Reported measurements

| formula | unit cell, measured |
|---|---|
| NaScSi2O6 (pyroxene, aegirine type) | a = 9.83 Å, b = 9.06 Å, c = 5.37 Å |
| AgInTe2 (I-42d, chalcopyrite, 298 K) | a = 6.42 Å, c = 12.59 Å |
| Se(CN)2 (orthorhombic) | a = 8.71 Å, b = 6.98 Å, c = 13.41 Å |
| Pb14As6S23 (jordanite) | a = 8.92 Å, b = 31.88 Å, c = 8.46 Å |
| Co2.51Fe0.49Sn2S2 (trigonal, hexagonal axes) | a = 5.37 Å, c = 13.21 Å |
| ZrS (Fm-3m, NaCl type, 298 K) | a = 5.15 Å |
| PuNi3 (rhombohedral) | a = 5 Å, c = 24.35 Å |
| PrBa2Cu2.7Fe0.3O7 (ceramic, oxygen content 7-δ) | a = 3.92 Å, b = 3.92 Å, c = 11.74 Å |